Reported measurements

Q: What unit cell has been measured for Ta2O5 (α-hexagonal (high-temperature))?
A: c = 11.7 Å.

Q: What unit cell has been measured for Ni2B (I4/mcm, CuAl2 type)?
A: a = 4.99 Å, c = 4.244 Å.